As measured, V (Im-3m, bcc, for O) is found to have a diffusion prefactor D0 of 0.0266 cm²/s. As measured, Fe0.9131Si0.0869 (for Si) is found to have a diffusion prefactor D0 of 1.87 cm²/s. As measured, Ca5(PO4)3Cl (chlorapatite, radiogenic 4He, natural meteoritic sample, for He) is found to have a diffusion prefactor D0 of 9.7 cm²/s. Fe (Im-3m, polycrystal, α, for Ni, 953 to 1073 K) was studied experimentally, and its diffusion prefactor D0 equals 1.3 cm²/s. As measured, InP (for Co) is found to have a diffusion prefactor D0 of 90 cm²/s. Cd (P63/mmc, hcp, for Cd, along c, 420 to 600 K) was studied experimentally, and its diffusion prefactor D0 equals 0.118 cm²/s. As measured, Si (interstitial O, for O, 603 to 1523 K) is found to have a diffusion prefactor D0 of 0.17 cm²/s. As measured, Cr0.384Ni0.616 (polycrystal, for Fe, 1286 to 1536 K) is found to have a diffusion prefactor D0 of 1.5 cm²/s. Al0.5Zn0.5 (polycrystal, for Zn, 558 to 611 K) was studied experimentally, and its diffusion prefactor D0 equals 0.23 cm²/s. Hf (β, for Hf, 2012 to 2351 K) was studied experimentally, and its diffusion prefactor D0 equals 0.0011 cm²/s. As measured, Bi2Te3 (for Cu, along c) is found to have a diffusion prefactor D0 of 0.071 cm²/s. As measured, Nb (interdiffusion, from smoothed plot against composition, for Ti, 1273 to 1863 K) is found to have a diffusion prefactor D0 of 0.0025 cm²/s.